As measured, Fe0.757Si0.142Al0.074Ni0.027 is found to have a Curie temperature of 670 °C.
As measured, Fe0.9Ge0.1 (α solid solution, heat treated at 1000 C) is found to have a Curie temperature of 725 °C.
AlFe2O4 was studied experimentally, and its Curie temperature equals 339 °C.
Fe9S10 (hexagonal pyrrhotite, ferrimagnetic only above lambda transition near 200 C) was studied experimentally, and its Curie temperature equals 265 °C.
Co0.13Pt0.87 (slowly cooled alloy) was studied experimentally, and its Curie temperature equals -9 °C.
Li0.5Fe1.75Ga0.75O4 (quenched from 1200 °C) was studied experimentally, and its Curie temperature equals 276 °C.
As measured, Y2.2Ca0.8Fe4.15V0.4In0.45O12 (Ia-3d, ceramic, garnet) is found to have a Curie temperature of 135 °C.
Ni0.973Co0.027Mn0.02Fe1.9O4 (polycrystal) was studied experimentally, and its Curie temperature equals 585 °C.
MnFe0.5Cr1.5O4 (spinel) was studied experimentally, and its Curie temperature equals -49 °C.
As measured, (Fe0.8Co0.2)90Zr10 (amorphous) is found to have a Curie temperature of 347 °C.
As measured, Ba2Ni2Fe12O22 is found to have a Curie temperature of 383 °C.
As measured, BaFe12O19 is found to have a Curie temperature of 469 °C.
As measured, Li0.36Zn0.2Ni0.08Fe2.36O4 (ceramic, spinel) is found to have a Curie temperature of 530 °C.
Li0.5Fe2.5O4 (Fd-3m, spinel) was studied experimentally, and its Curie temperature equals 700 °C.
As measured, Mn2Sn (approximate, long anneal at 500 C) is found to have a Curie temperature of -11 °C.
FeS1.14 (pyrrhotite) was studied experimentally, and its Curie temperature equals 320 °C.
Fe0.656Ni0.332Mo0.012 (approximate) was studied experimentally, and its Curie temperature equals 160 °C.
As measured, Dy is found to have a Curie temperature of -181 °C.
Ni0.8Zn0.2Fe2O4 (ceramic, commercial ferrite, nominal composition, may have minor additions) was studied experimentally, and its Curie temperature equals 460 °C.
As measured, BaNi2Fe16O27 (W-type hexaferrite) is found to have a Curie temperature of 520 °C.
Ni0.3Zn0.7Fe2O4 (ceramic, sintered ferrite core) was studied experimentally, and its Curie temperature equals 130 °C.
Fe (Im-3m, bcc (ferrite, α), ferrite, up to 0.02% C in solution) was studied experimentally, and its Curie temperature equals 770 °C.
Ca2CrWO6 (ordered perovskite) was studied experimentally, and its Curie temperature equals -130 °C.
Li0.5Fe1.25Cr1.25O4 (spinel) was studied experimentally, and its Curie temperature equals 214 °C.